Some typical values of the band-gap energy are 0 eV for UB2, 0 eV for UPt4Ge12, 0 eV for UAs and 0 eV for UPt.